Reported measurements

- Ni0.76Al0.24 (Pm-3m, L1_2, smoothed values, 1000 K): linear thermal expansion coefficient (measured) 16.8 10⁻⁶/K
- Al2O3 (in the basal plane, 298 K): linear thermal expansion coefficient (measured) 4.89 10⁻⁶/K
- U (α, along a): linear thermal expansion coefficient (measured) 23 10⁻⁶/K
- Ti (polycrystal, commercially pure, wrought, 293 to 813 K): linear thermal expansion coefficient (measured) 9.7 10⁻⁶/K
- HfO2 (530 to 1120 K): linear thermal expansion coefficient (measured) 6.84 10⁻⁶/K
- ZrO2 (cubic, approximate value): linear thermal expansion coefficient (measured) 10 10⁻⁶/K
- InN (powder, along c, 298 K): linear thermal expansion coefficient (measured) 2.6 10⁻⁶/K
- Al2O3 (alumina): linear thermal expansion coefficient (measured) 7.7 10⁻⁶/K
- CuInTe2 (I-42d, chalcopyrite, 300 K): linear thermal expansion coefficient (measured) 7.1 10⁻⁶/K
- Fe5Si3 (70 K): linear thermal expansion coefficient (measured) 0.5 10⁻⁶/K
- NiAl (mean up to 1000 C): linear thermal expansion coefficient (measured) 15.3 10⁻⁶/K
- GeTe (298 K): linear thermal expansion coefficient (measured) 23 10⁻⁶/K